Values from experiment

Researchers measured SiO2 (film, oxide on Si) and found that its electron affinity is 0.95 eV. Researchers measured ZnSe (approximate value) and found that its electron affinity is 4.1 eV. Researchers measured Al2O3 (amorphous, film, anodic oxide film) and found that its electron affinity is 0.8 eV. When InP ((110) face) is measured, the electron affinity is 4.4 eV. Researchers measured Ta2O5 and found that its electron affinity is 3.3 eV. When Cs3Sb (film, p-type) is measured, the electron affinity is 0.45 eV. Researchers measured Ga2O3 (film, β, printed 2D film) and found that its electron affinity is 3.5 eV. Researchers measured SnO2 and found that its electron affinity is 4.9 eV. Researchers measured Cs3Bi (film, without oxygen treatment) and found that its electron affinity is 1.3 eV. Researchers measured Hg0.7Cd0.3Te (77 K) and found that its electron affinity is 4.7 eV. Researchers measured CdSnP2 and found that its electron affinity is 4.4 eV. Researchers measured Xe (solid, from conduction band minimum V0 relative to vacuum) and found that its electron affinity is 0.5 eV. When C (Fd-3m, diamond, hydrogen-terminated surface) is measured, the electron affinity is -1.1 eV. Researchers measured GaAs (revised for more recent band gap values) and found that its electron affinity is 4 eV. Researchers measured AlN (P63mc, wurtzite, 298 K) and found that its electron affinity is 1.9 eV. Researchers measured Na2KSb (film, approximate, without caesium treatment) and found that its electron affinity is 1 eV. Researchers measured K3Sb and found that its electron affinity is 1.5 eV. When SrTiO3 is measured, the electron affinity is 4.1 eV. When AlAs (from indirect conduction band minimum) is measured, the electron affinity is 3.5 eV.